| composition | elastic constant C66 [GPa], experimental |
|---|---|
| La2CuO4 (orthorhombic, axis 3 normal to Cu-O planes; in-plane axes 1 and 2 not distinguished, 297 K) | 96.8 |
| Al4SiO8 (mullite, 298 K) | 79.9 |
| SiC (P63mc, 6H) | 203.5 |
| Ca10Mg2Al4(SiO4)5(Si2O7)2(OH)4 (vesuvianite, 298 K) | 54 |
| Co (hexagonal, 298 K) | 70.6 |
| KAlSi3O8 (microcline, 298 K) | 36.1 |
| Ba2NaNb5O15 (orthorhombic 2mm) | 76 |
| CaMgSiO4 (monticellite (olivine), 298 K) | 59.2 |